Measured properties

formula & method & cohesive energy [kJ/mol] \\
\hline
Ca (enthalpy of atomization at 298 K, 298 K) & experiment & 178 \\
Pb (standard enthalpy of atomisation at 298 K, 298 K) & experiment & 195 \\
Tm (enthalpy of atomization at 298.15 K, 298.15 K) & experiment & 232 \\
Si & experiment & 451 \\
B (enthalpy of atomisation at 298 K, 298 K) & experiment & 565 \\
Zr (standard atomisation enthalpy at 298 K, 298 K) & experiment & 609 \\
W (enthalpy of sublimation at 25 C, 298 K) & experiment & 848 \\
As (heat of atomization) & experiment & 302 \\